formula & method & thermal conductivity [W/(m K)] \\
\hline
CaCO3 (calcite, 194 K) & experiment & 6.8 \\